{"formula": "Ga0.496In0.504P (film, direct, partially ordered, uncorrected PL peak energy, photoluminescence peak, 298 K)", "source": "experimental", "band gap [eV]": 1.79}
{"formula": "SiC (indirect)", "source": "experimental", "band gap [eV]": 2.8}
{"formula": "CsGaSnS4 (α, orthorhombic)", "source": "experimental", "band gap [eV]": 3.07}
{"formula": "CuInS2 (I-42d, chalcopyrite, at Gamma, 298 K)", "source": "experimental", "band gap [eV]": 1.53}
{"formula": "C (300 K)", "source": "experimental", "band gap [eV]": 5.47}
{"formula": "Eu3InP3 (approximate, from Eg/2kT fit over 130-300 K, resistivity vs temperature)", "source": "experimental", "band gap [eV]": 0.5}
{"formula": "SiC (P63mc, 6H, excitonic energy gap, 4.2 K)", "source": "experimental", "band gap [eV]": 3.02}
{"formula": "AlAs (300 K)", "source": "experimental", "band gap [eV]": 2.13}
{"formula": "CuInSe2 (B exciton energy plus binding energy, p-type, photoluminescence, 1.5 K)", "source": "experimental", "band gap [eV]": 1.06}
{"formula": "ZnTe (lightly doped, 300 K)", "source": "experimental", "band gap [eV]": 2.3}
{"formula": "InSb (doped)", "source": "experimental", "band gap [eV]": 0.18}
{"formula": "Sm2S3 (I-43d, Th3P4 type, approximate)", "source": "experimental", "band gap [eV]": 2.2}